Measured properties

Experiments find that FeVO4(H2O) (P-1, schubnelite) has a density of 3280 kg/m³.
Experiments find that Ce2Mg3(NO3)12(H2O)24 (302 K) has a density of 2086 kg/m³.